Laboratory data

composition & method & superconducting temperature [K] \\
\hline
Bi4O4S3 (polycrystal, onset, approximate, later measurement) & experiment & 5 \\